Reported measurements

Experiments find that TiO2 (film, oxidised Ti film, with GaN, GaN's edge is higher) has a size of the conduction band offset of 0.34 eV. Experiments find that Si (with SiO2, SiO2's edge is higher) has a size of the conduction band offset of 3.23 eV.